## LiTl (Pm-3m, CsCl type)
Measured results
unit cell: a = 3.42 Å

## (NH4)3Ir(NO2)6 (J2_1 or related)
Measured results
unit cell: a = 10.73 Å

## Ca9.9Mg0.8(SiO4)3.4(AlO4)0.6O1.9Cl (I-42m, alinite)
Measured results
unit cell: a = 10.451 Å, c = 8.582 Å

## HgSn15 (Af type, approximate composition)
Measured results
unit cell: a = 3.2 Å, c = 2.98 Å

## FeGa2O4 (Fd-3m, spinel)
Measured results
unit cell: a = 8.363 Å

## GdCo4Cu
Measured results
unit cell: a = 4.98 Å, c = 4 Å

## YbC2 (I4/mmm, CaC2 type, 297 K)
Measured results
unit cell: a = 3.63 Å, c = 6.101 Å

## SNBr0.25 (brominated (SN)x, annealed at 85 C, first crystal)
Measured results
unit cell: a = 3.9 Å, c = 7.81 Å

## PtSn1.2Sb1.8 (skutterudite)
Measured results
unit cell: a = 9.39 Å

## (NH4)3Rh(NO2)6 (J2_1 or related cubic structure)
Measured results
unit cell: a = 10.93 Å

## Y4Ni10Ga21 (Ho4Ni10Ga21 type)
Measured results
unit cell: a = 20.8 Å, b = 15.37 Å, c = 4.092 Å

## Eu (Im-3m, bcc, 293 K)
Measured results
unit cell: a = 4.578 Å